Experimental results

Zr (α, for H, 873 to 1087 K) by measurement -> activation energy of diffusion 48.5 kJ/mol